{"formula": "Fe2O3 (maghemite (gamma))", "source": "experimental", "saturation magnetisation [T]": 0.48}
{"formula": "CeCo3.5Cu1.0Fe0.5", "source": "experimental", "saturation magnetisation [T]": 0.6}
{"formula": "Fe78Si9B13 (amorphous, 25 um thick)", "source": "experimental", "saturation magnetisation [T]": 1.6}
{"formula": "MnFe2O4 (spinel, 293 K)", "source": "experimental", "saturation magnetisation [T]": 0.52}
{"formula": "Gd0.2Co0.8 (amorphous, film, sputtered)", "source": "experimental", "saturation magnetisation [T]": 0.13}
{"formula": "Ni45Fe55 (film, electroplated)", "source": "experimental", "saturation magnetisation [T]": 1.5}
{"formula": "Fe (Im-3m, bcc, commercially pure iron, saturation induction)", "source": "experimental", "saturation magnetisation [T]": 2.1}
{"formula": "Y1.5Eu0.75Gd0.75Fe4.4Al0.5Ga0.1O12 (film, garnet, LPE film on {111} garnet substrate, 298 K)", "source": "experimental", "saturation magnetisation [T]": 0.033}